Reported measurements

K2ReCl6 (Fm-3m, K2PtCl6 type) | lab-measured | unit cell a = 9.795 Å
K5Pt4(NO2)9O3(H2O)3 | lab-measured | unit cell a = 9.94 Å, b = 10.069 Å, c = 15.206 Å
BaTi6Cr2O16(H2O) (I41/a, redledgeite) | lab-measured | unit cell a = 14.32 Å, c = 5.893 Å
SrCo0.6Al0.6Fe10.8O19 (P63/mmc, powder, M-type hexagonal, heated at 650 C, alpha-Fe2O3 also present, 298 K) | lab-measured | unit cell a = 5.88 Å, c = 23.04 Å
Y15Mo85 (film, fcc-II (metastable fcc), metastable, formed by 200 keV Xe ion mixing of multilayers; nominal overall film composition) | lab-measured | unit cell a = 4.04 Å
Ba2ZnCoF9 (tetragonal) | lab-measured | unit cell a = 20.517 Å, c = 15.398 Å
Cu0.5Pb1.75GeS4 (cubic) | lab-measured | unit cell a = 13.815 Å
Fe3(PO4)2 (sarcopside) | lab-measured | unit cell a = 10.442 Å, b = 4.787 Å, c = 6.029 Å